Reported measurements

formula	diffusion prefactor D0 (experimental) [cm²/s]
InP (for Ag)	0.00036
Ti (Im-3m, β, for Ni, 1173 to 1523 K)	0.0092
Fe (ferrite (α, bcc), for N)	0.00126
Al (Fm-3m, fcc, for Al)	1.71
Fe (Im-3m, ferrite (α), for O)	0.0371
Pr (for Cu, 930 to 1060 K)	0.084
Al (fcc, for Al)	0.047
Si (for Li, 623 to 1173 K)	0.0094